[measured] Si3N4 (whisker, along its axis): Young's modulus = 390 GPa
[measured] AlN (whisker, along fibre axis): Young's modulus = 343.23 GPa
[measured] Ti3SiC2 (polycrystal, fully dense): Young's modulus = 325 GPa
[measured] W (Im-3m, bcc): Young's modulus = 411 GPa
[measured] Hf2SnC (211 MAX phase): Young's modulus = 237 GPa
[measured] Ni (along [110]): Young's modulus = 215 GPa
[measured] Si3N4 (ceramic, hot-pressed, 1% MgO additive, Ceradyne 147A, 298 K): Young's modulus = 330 GPa
[measured] TaC (face-centered cubic): Young's modulus = 537 GPa